Values from experiment

V12P7 | lab-measured | density 5.6 g/cm³